Values from experiment

compound, source, resistivity [μΩ cm]
"Y (polycrystal, 298 K)", measured, 59
Pd0.953Ru0.047 (composition converted from weight percent), measured, 24.2
"Ni (99% pure, 298 K)", measured, 8.5